HgSe (F-43m, zinc blende) by measurement -> hole mass 0.78 m_e
C (Fd-3m, diamond) by measurement -> hole mass 1.2 m_e
Si (Fd-3m, diamond, density-of-states, from measured valence band parameters, 4.2 K) by measurement -> hole mass 0.59 m_e
Ge (heavy holes, 4 K) by measurement -> hole mass 0.34 m_e
InP (heavy holes) by measurement -> hole mass 0.34 m_e
In0.98Mn0.02Sb (film, cyclotron mass at 117 meV in high-field quantum limit, not band-edge mass) by measurement -> hole mass 0.051 m_e
GaN (P63mc, wurtzite, A valence band, along c) by measurement -> hole mass 1.8 m_e
PbSe (single-valley band curvature mass, transverse, 298 K) by measurement -> hole mass 0.047 m_e
ZnTe (heavy holes) by measurement -> hole mass 0.63 m_e
GaSb (heavy holes, 300 K) by measurement -> hole mass 0.28 m_e
InSb (F-43m, zincblende, p-type, light holes, 77 K) by measurement -> hole mass 0.016 m_e
PbS (Fm-3m, NaCl-type, density-of-states) by measurement -> hole mass 0.084 m_e
PbS (Fm-3m, rock-salt, band edge, L point, transverse) by measurement -> hole mass 0.08 m_e
Bi2Te3 (band curvature mass, one valley, transverse, 298 K) by measurement -> hole mass 0.045 m_e
GaSb (F-43m, zincblende, B parallel to [111], heavy holes, 30 K) by measurement -> hole mass 0.4 m_e
GaAs (averaged effective mass) by measurement -> hole mass 0.5 m_e
C (Fd-3m, diamond, averaged over warped energy surface, light holes) by measurement -> hole mass 0.26 m_e
Ge (heavy holes) by measurement -> hole mass 0.34 m_e
Ge (magnetic field along [110], heavy holes) by measurement -> hole mass 0.35 m_e
CuI (F-43m, zincblende, approximate, heavy holes) by measurement -> hole mass 2 m_e
AgBr (weighted average) by measurement -> hole mass 1.1 m_e
Si (298 K) by measurement -> hole mass 0.5 m_e
InAs (F-43m, zincblende, heavy holes, 4.2 K) by measurement -> hole mass 0.43 m_e
Sn (gray tin, Gamma7 band) by measurement -> hole mass 0.058 m_e
CuInSe2 (I-42d, chalcopyrite, light holes) by measurement -> hole mass 0.092 m_e
GaAs (p-type, cyclotron mass, B along [111], heavy holes, 77 K) by measurement -> hole mass 0.56 m_e